Laboratory data

BeO (ceramic, 99.25% BeO, about 95% dense, 323 to 1273 K) was studied experimentally, and its linear thermal expansion coefficient equals 8.85 10⁻⁶/K.

As measured, B4C (carbon-rich boron carbide, 273 to 1273 K) is found to have a linear thermal expansion coefficient of 5.65 10⁻⁶/K.

GaSb (F-43m, zincblende, 300 K) was studied experimentally, and its linear thermal expansion coefficient equals 6.2 10⁻⁶/K.

As measured, AmN (298 K) is found to have a linear thermal expansion coefficient of 9.4 10⁻⁶/K.

LaMgAl11O19 was studied experimentally, and its linear thermal expansion coefficient equals 10 10⁻⁶/K.

As measured, Pb (500 K) is found to have a linear thermal expansion coefficient of 33.3 10⁻⁶/K.

W (Im-3m, bcc, 300 K) was studied experimentally, and its linear thermal expansion coefficient equals 4.6 10⁻⁶/K.

MgO (ceramic, purity above 99%, typical catalogue value, 273 to 1273 K) was studied experimentally, and its linear thermal expansion coefficient equals 13.5 10⁻⁶/K.

As measured, SiO2 (amorphous, fused silica, 100 K) is found to have a linear thermal expansion coefficient of -0.53 10⁻⁶/K.

As measured, Be3Al2Si6O18 (beryl (emerald), along c, 313 K) is found to have a linear thermal expansion coefficient of -1.06 10⁻⁶/K.

Al2TiO5 (pseudobrookite, Cmcm setting, along c, 293 to 1293 K) was studied experimentally, and its linear thermal expansion coefficient equals 21.8 10⁻⁶/K.

Y2Si2O7 (ceramic, β, 298 to 1373 K) was studied experimentally, and its linear thermal expansion coefficient equals 3.88 10⁻⁶/K.

As measured, SrF2 (Fm-3m, fluorite, 300 K) is found to have a linear thermal expansion coefficient of 18.4 10⁻⁶/K.

Cs (solid, below melting point) was studied experimentally, and its linear thermal expansion coefficient equals 97 10⁻⁶/K.

As measured, BeO (298 to 1273 K) is found to have a linear thermal expansion coefficient of 9.8 10⁻⁶/K.

As measured, Cu (fcc, 300 to 1000 K) is found to have a linear thermal expansion coefficient of 20 10⁻⁶/K.

As measured, NaF (Fm-3m, NaCl type) is found to have a linear thermal expansion coefficient of 39 10⁻⁶/K.

Ga (averaged over directions, 300 K) was studied experimentally, and its linear thermal expansion coefficient equals 20.7 10⁻⁶/K.

As measured, Tl (α, 498 K) is found to have a linear thermal expansion coefficient of 30.2 10⁻⁶/K.

Zr0.869Ti0.126Hf0.005 (polycrystal, cast alloy, 100 K) was studied experimentally, and its linear thermal expansion coefficient equals 4.24 10⁻⁶/K.

Fe0.879Si0.121 (polycrystal, rapidly quenched, Fe-6.5 wt% Si, 423 K) was studied experimentally, and its linear thermal expansion coefficient equals 11.6 10⁻⁶/K.

Al2O3 (R-3c, sapphire, listed for 500 C comparison) was studied experimentally, and its linear thermal expansion coefficient equals 7.7 10⁻⁶/K.

PuC (cubic) was studied experimentally, and its linear thermal expansion coefficient equals 10.7 10⁻⁶/K.

LiYF4 was studied experimentally, and its linear thermal expansion coefficient equals 10 10⁻⁶/K.

As measured, LaCo0.8Fe0.1Ni0.1O3 (in air, oxygen-deficient (O3-delta), 1073 to 1273 K) is found to have a linear thermal expansion coefficient of 20.8 10⁻⁶/K.

As measured, KAlSi2O6 (I41/a, tetragonal (low leucite), approximate, low-temperature phase below about 600 C) is found to have a linear thermal expansion coefficient of 20 10⁻⁶/K.

(ZrO2)0.98(Y2O3)0.02 (P42/nmc, tetragonal, along a, 298 to 873 K) was studied experimentally, and its linear thermal expansion coefficient equals 8.22 10⁻⁶/K.

LiB3O5 (smoothed by quadratic fit in temperature, along b, 273 K) was studied experimentally, and its linear thermal expansion coefficient equals 33.7 10⁻⁶/K.

As measured, TiNi (near-equiatomic alloy) is found to have a linear thermal expansion coefficient of 10 10⁻⁶/K.

KNbO3 (along b, 273 to 383 K) was studied experimentally, and its linear thermal expansion coefficient equals 14.1 10⁻⁶/K.

As measured, Al2O3 (along a) is found to have a linear thermal expansion coefficient of 5.2 10⁻⁶/K.

As measured, Sr2Co1.2Mo0.8O6 (perovskite, oxygen-deficient, in air, 873 to 1173 K) is found to have a linear thermal expansion coefficient of 15.8 10⁻⁶/K.